Experimental results

As measured, Dy (polycrystal, 1000 K) is found to have a density of 8380 kg/m³.
HfC was studied experimentally, and its density equals 12700 kg/m³.
As measured, LiBr (298 K) is found to have a density of 3450 kg/m³.
W2N (Pm-3m, Fe4N type) was studied experimentally, and its density equals 17700 kg/m³.